Experimental results

formula, source, unit cell
Cu2CoSnSe4 (tetragonal), measured, c = 11.31 Å
"LuTi2Ga4 (I4/mmm, YbMo2Al4 type)", measured, "a = 6.66 Å, c = 5.48 Å"
"LiBaF3 (perovskite, cubic or pseudocubic perovskite cell)", measured, a = 4 Å
"Au2Ga (γ, Pd2As type)", measured, "a = 3.2 Å, b = 18.02 Å, c = 7 Å"
"Fe2SiO4 (olivine, Pbnm setting, 298 K)", measured, "a = 4.82 Å, b = 10.48 Å, c = 6.11 Å"
BaEr2Se4 (CaFe2O4 type), measured, c = 4.18 Å
(NH4)Al1.85Fe1.15(PO4)3(H2O)2 (monoclinic), measured, "a = 13.28 Å, b = 10.17 Å, c = 8.78 Å"
"GeSe0.5Te0.5 (cubic, 787 K)", measured, a = 5.88 Å
"LiAl5O8 (cubic primitive, low-temperature form, stable below 1295 C)", measured, a = 7.91 Å
IrS2 (orthorhombic), measured, "a = 19.78 Å, b = 5.62 Å, c = 3.56 Å"
"ZrMnCr (P63/mmc, C14)", measured, "a = 5.04 Å, c = 8.28 Å"
Ba4Ru1.1Mn1.9O10, measured, "a = 5.74 Å, b = 13.15 Å, c = 12.86 Å"
"Ni3Si (Pm-3m, β1, AuCu3 type)", measured, a = 3.51 Å
Fe2PSi, measured, "a = 5.24 Å, b = 3.06 Å, c = 5.85 Å"
KTiOAsO4 (298 K), measured, "a = 13.12 Å, b = 6.57 Å, c = 10.79 Å"
"YH2 (Fm-3m, CaF2 type)", measured, a = 5.2 Å